## CrN (film, 1.7 um ion-beam-assisted film on high-speed steel, 20 g load)
Lab-measured results
nanoindentation hardness: 14 GPa

## ZnO (P63mc, film, wurtzite, epitaxial, c-axis oriented, along c)
Lab-measured results
nanoindentation hardness: 5.75 GPa

## NiTi (amorphous, nominal composition)
Lab-measured results
nanoindentation hardness: 7.9 GPa

## Si (average of literature values)
Lab-measured results
nanoindentation hardness: 12 GPa

## Bi2Te3 (film, 200 nm nanocrystalline PLD film, grown at 2.0e-5 Torr He, grain size 11 nm)
Lab-measured results
nanoindentation hardness: 2.92 GPa

## ZrO2 (P21/c, film, monoclinic, plasma-sprayed coating)
Lab-measured results
nanoindentation hardness: 7.6 GPa

## C (amorphous, film, tetrahedral amorphous carbon (ta-C), 10 nm film on Si, corrected for substrate and tip blunting)
Lab-measured results
nanoindentation hardness: 29 GPa

## Al2O3 (film, 1.5 um sputtered film on SS304, about 60 nm depth)
Lab-measured results
nanoindentation hardness: 17 GPa